{"formula": "Li4SiO4 (298 K)", "source": "measured", "standard entropy [cal/(mol K)]": 30}
{"formula": "CdS (P63mc, wurtzite, 298 K)", "source": "measured", "standard entropy [cal/(mol K)]": 16.5}